Measurements on TiS2 (P-3m1, C6 (CdI2 type), near-stoichiometric, slightly Ti-rich, 298 K) yield a unit cell of a = 3.41 Å, c = 5.7 Å.
Measurements on ZrP2 (PbCl2 type) yield a unit cell of a = 6.49 Å, b = 8.74 Å, c = 3.51 Å.
By experiment, one obtains for Zn3(PO4)2(H2O)4 (parahopeite) a unit cell of a = 5.75 Å, b = 7.54 Å, c = 5.29 Å.
Measurements on Eu (bcc) yield a unit cell of a = 4.58 Å.
Measurements on La2(MoO4)3 (I41/a, scheelite type) yield a unit cell of a = 5.33 Å, c = 11.85 Å.
By experiment, one obtains for NaN3 (R-3m, CsCl2I type) a unit cell of a = 3.64 Å, c = 15.21 Å.
Measurements on TaC0.78 (Fm-3m, B1 (NaCl type)) yield a unit cell of a = 4.42 Å.
By experiment, one obtains for Dy(OH)3 (P63/m) a unit cell of a = 6.29 Å, c = 3.58 Å.
By experiment, one obtains for KMg2C60 (fcc, nominal composition, KCl by-product present) a unit cell of a = 14.26 Å.
Measurements on Cu31S16 (djurleite) yield a unit cell of a = 26.95 Å, b = 15.79 Å, c = 13.53 Å.
Measurements on S (α (orthorhombic S8)) yield a unit cell of a = 10.46 Å, b = 12.87 Å, c = 24.49 Å.
Measurements on GaN (film, nearly relaxed epilayer on Si(111), slight residual strain) yield a unit cell of a = 3.19 Å.
By experiment, one obtains for LaMg0.5Ti0.5O3 (perovskite, cubic or pseudocubic cell) a unit cell of a = 3.93 Å.
By experiment, one obtains for La4Ti4O14 a unit cell of a = 7.81 Å, b = 5.54 Å, c = 13.01 Å.
By experiment, one obtains for Mg3Sb2 (D5_2) a unit cell of a = 4.57 Å, c = 7.23 Å.
By experiment, one obtains for TmFeCuO4 (R-3m, (1,1)-type) a unit cell of a = 3.5 Å, c = 24.08 Å.
Measurements on Ge2Bi10Te17 (trigonal) yield a unit cell of a = 4.36 Å, c = 173.71 Å.
Measurements on Cs3NbO4 (face-centered cubic) yield a unit cell of a = 9.19 Å.
Measurements on ZrAl (TlI type, Amma setting) yield a unit cell of a = 4.27 Å, b = 3.35 Å, c = 10.87 Å.
By experiment, one obtains for PbSO4 (oP24) a unit cell of a = 8.48 Å.
By experiment, one obtains for Pu6Co7Ga21 (P4/mbm, Ho6Co7Ga21 type) a unit cell of a = 16.78 Å, c = 4.2 Å.
Measurements on NbAl3 (I4/mmm, D0_22) yield a unit cell of a = 3.85 Å, c = 8.6 Å.
Measurements on K2Ti(S2O7)3 (P-3) yield a unit cell of a = 9.75 Å, c = 10.7 Å.
Measurements on W (Pm-3n, β-W (A15), average of several determinations, 298 K) yield a unit cell of a = 5.05 Å.